VO2 exhibits a band gap of 0.65 eV. Another example is UO3, with a band gap of 2.3 eV. BiOBr has a band gap of 2.75 eV. GeO2 (rutile) is a wide-gap material. Its band gap is 4.68 eV. For Np, the band gap is zero. NpRh3 has a band gap of 0 eV. It is a metal.